Laboratory data

composition	diffusion coefficient (experimental) [cm²/s]
Ag2S (interdiffusion, about 5 mol% concentration difference, for Cu, 603 K)	6.3e-06
Fe (3 to 4 at% Si, for Si, 1708 K)	1.1e-07
Cu0.954In0.046 (intrinsic diffusion coefficient, for Cu, 970 K)	5.1e-11
Ge (for As, 1123 K)	1e-10
Si (for B, 1429 K)	7e-13
Si (approximate, for Os, 1553 K)	2e-06
Ba2YCu3O6.595 (chemical diffusion, oxidation step, averaged composition, for O, 973 K)	3.18e-06
HgTe (self-diffusion, for Hg, 683 K)	1e-12
Pr1.9NiO4 (chemical diffusion coefficient, oxygen-hyperstoichiometric (4+delta), for O, 773 K)	0.0005
Pu (0.01 at% Mg, for Mg, 748 K)	2.5e-10
Al (interdiffusion from Al-Mg eutectic, for Mg, 713 K)	3.3e-10
CuI (interdiffusion, about 5 mol% concentration difference, for Ag, 722 K)	2.25e-05